Experimental results

WC (298 K) by measurement -> formation enthalpy -38 kJ/mol